PuO2 (Fm-3m, fluorite, 298 K) was studied experimentally, and its heat capacity equals 66.25 J/(mol K). As measured, MgO (Fm-3m, periclase, 298 K) is found to have a heat capacity of 37.26 J/(mol K). As measured, Mg (P63/mmc, hcp, 293 to 373 K) is found to have a heat capacity of 25 J/(mol K). CaSO4(H2O)2 (gypsum, 298 K) was studied experimentally, and its heat capacity equals 186.3 J/(mol K). As measured, LiTaO3 is found to have a heat capacity of 102 J/(mol K). Rh (mean over range, 273 to 373 K) was studied experimentally, and its heat capacity equals 25 J/(mol K). As measured, ZnO (298 K) is found to have a heat capacity of 40.25 J/(mol K). As measured, CoBr2 (P-3m1, C6, 298 K) is found to have a heat capacity of 74.3 J/(mol K).